Experiment gives Al6Si2O13 (ceramic, mullite, 293 K) a linear thermal expansion coefficient of 3 10⁻⁶/K.
Experiment gives SiO2 (amorphous, 100 K) a linear thermal expansion coefficient of -0.53 10⁻⁶/K.
Experiments find that Al (82 to 289 K) has a linear thermal expansion coefficient of 18 10⁻⁶/K.
Experiment gives TiB2 (hexagonal, along a) a linear thermal expansion coefficient of 6.6 10⁻⁶/K.
Experiment gives ZrW2O8 (approximate average, 320 to 470 K) a linear thermal expansion coefficient of -10 10⁻⁶/K.
Experiment gives ZrC (298 K) a linear thermal expansion coefficient of 6.5 10⁻⁶/K.
Experiment gives SiO2 (amorphous, vitreous, 293 to 1522 K) a linear thermal expansion coefficient of 0.5 10⁻⁶/K.
Experiment gives Rh (Fm-3m, cubic close packed, 298 to 773 K) a linear thermal expansion coefficient of 9.5 10⁻⁶/K.
Experiment gives Be3Al2Si6O18 (along c, 298 to 1273 K) a linear thermal expansion coefficient of -2.9 10⁻⁶/K.
Experiments find that Pu (Fm-3m, δ, fcc, high-temperature phase, true measurement temperature unclear) has a linear thermal expansion coefficient of -10 10⁻⁶/K.
Experiments find that Ni0.437Pd0.563 (well-annealed alloy, 30 wt% Ni, 500 K) has a linear thermal expansion coefficient of 17 10⁻⁶/K.
Experiment gives SiC (6H) a linear thermal expansion coefficient of 4.8 10⁻⁶/K.
Experiments find that AgI (along c, 273 K) has a linear thermal expansion coefficient of -2.3 10⁻⁶/K.
Experiments find that Mo (Im-3m, bcc, 298 K) has a linear thermal expansion coefficient of 5.4 10⁻⁶/K.
Experiments find that Ti5Si3 (hexagonal, in the basal plane, 298 to 1273 K) has a linear thermal expansion coefficient of 7 10⁻⁶/K.
Experiment gives Pt (fcc, 293 K) a linear thermal expansion coefficient of 9 10⁻⁶/K.